Reported measurements

| composition | core-level binding energy [eV], experimental |
|---|---|
| Rb (M5, for Rb) | 111 |
| La0.7Ca0.3MnO3 (2p1/2, Mn4+ component, for Mn) | 653.8 |
| (NbSe4)3I (3d5/2, Se2(2-) pairs, fitted component, for Se) | 54.49 |
| Y2O3 (film, Y 3d3/2, for Y) | 158.8 |
| NaF (Na 1s, for Na) | 1071 |
| Lu (5p, unsplit, for Lu) | 28 |
| H4SiMo12O40 (3d5/2, for Mo) | 231.6 |
| Na (1s, for Na) | 1070.8 |
| TiN (film, Ti 2p3/2, sputtered film on D6 steel, C 1s at 284.8 eV, for Ti) | 455.3 |
| SnO (3d5/2, for Sn) | 486.9 |
| K2Ru(NO)Cl5 (3s, charging-corrected, relative to vacuum, for K) | 36.1 |
| PdCl2 (3d3/2, for Pd) | 343.6 |
| K2SnF6 (3d3/2, C 1s read at 286.7 eV, for Sn) | 496.3 |
| ZnI2 (3d, for Zn) | 10.7 |
| MoO3 (3d3/2, for Mo) | 235.6 |
| NbO2 (3d5/2, for Nb) | 205.7 |